Reported measurements

As measured, LiNbO3 (constant electric field) is found to have an elastic constant C33 of 242.4 GPa.
KH2PO4 (293 K) was studied experimentally, and its elastic constant C33 equals 56.4 GPa.
ZnS (P63mc, wurtzite, 298 K) was studied experimentally, and its elastic constant C33 equals 140 GPa.
LiTaO3 (constant field, 298 K) was studied experimentally, and its elastic constant C33 equals 278.1 GPa.
RbTiOPO4 was studied experimentally, and its elastic constant C33 equals 175 GPa.
As measured, H2O (ice, hexagonal, 268 K) is found to have an elastic constant C33 of 15 GPa.
Ga (orthorhombic) was studied experimentally, and its elastic constant C33 equals 135 GPa.
As measured, AlN (film, c-axis textured film) is found to have an elastic constant C33 of 370 GPa.
As measured, Mg (P63/mmc, hcp, 240 K) is found to have an elastic constant C33 of 62.81 GPa.
LiNbO3 (R3c) was studied experimentally, and its elastic constant C33 equals 242.4 GPa.
As measured, Mg1.84Fe0.16SiO4 (olivine) is found to have an elastic constant C33 of 235.1 GPa.
RbTiOPO4 (orthorhombic) was studied experimentally, and its elastic constant C33 equals 175 GPa.
As measured, Tb (P63/mmc, α, hcp, adiabatic, 300 K) is found to have an elastic constant C33 of 72.25 GPa.
Ti (P63/mmc, hcp, 73 K) was studied experimentally, and its elastic constant C33 equals 189.4 GPa.
Zn (hexagonal, 298 K) was studied experimentally, and its elastic constant C33 equals 63.5 GPa.
As measured, HIO3 (orthorhombic, 293 K) is found to have an elastic constant C33 of 43.6 GPa.